Laboratory data

ZrZn2 (polycrystal) by measurement -> Curie temperature 27 K
MgFe2O4 (spinel, 10% of Mg on tetrahedral sites) by measurement -> Curie temperature 713 K
MnFe0.95P0.61Si0.33B0.06 by measurement -> Curie temperature 267 K
La0.67Ba0.33MnO3 (perovskite, approximate value, x about 0.33) by measurement -> Curie temperature 340 K
Mg0.25Mn1.75Sn0.875Ge0.125O4 (Fd-3m, spinel, in a field of 77 kOe) by measurement -> Curie temperature 49 K
Fe4(Fe(CN)6)3(H2O)14 (Prussian Blue) by measurement -> Curie temperature 5.6 K
Ni48.6Mn32.6Ga18.8 by measurement -> Curie temperature 324 K
Mn0.403Zn0.244Ni0.103Fe2.250O4 (Fd-3m, spinel) by measurement -> Curie temperature 599 K
Co1.8Fe0.4Ti0.8O4 (spinel) by measurement -> Curie temperature 200 K
EuFe4Sb12 by measurement -> Curie temperature 85 K
TbNiAl2 (lower transition, from antiferromagnetic to probably ferrimagnetic phase) by measurement -> Curie temperature 12 K
Gd4.5Pr0.5Si3.2Sn0.8 (Pnma, polycrystal, Gd5Si4 type orthorhombic, minimum of dM/dT in 1.6 T field; minor GdSi-type phase present) by measurement -> Curie temperature 299 K
ThCu3Mn4O12 by measurement -> Curie temperature 430 K
ErFe7.4Mn4.6 (I4/mmm, ThMn12 type, in 50 Oe) by measurement -> Curie temperature 128 K
Sn0.926Mn0.074Te (8.6e+20 carriers per cm³) by measurement -> Curie temperature 10 K
ZrFe2 (Fd-3m, C15 Laves) by measurement -> Curie temperature 628 K